When NaPO3 (amorphous, melt-derived metaphosphate glass) is measured, the density is 2.5 g/cm³. Researchers measured Al2O3 (R-3c, corundum, ruby, about 0.05 wt% Cr2O3) and found that its density is 3.98 g/cm³. Researchers measured MgSeO3(H2O)6 (hexagonal, 298 K) and found that its density is 2.09 g/cm³. When Rb2CdBi6Se11 (orthorhombic, from X-ray cell, 173 K) is measured, the density is 6.581 g/cm³.